Laboratory data

composition, source, Vickers hardness [kgf/mm²]
"W ((111) face, 100 g load, grown on a Pintsch wire)", measured, 408
"ZrN (Fm-3m, NaCl type)", measured, 1500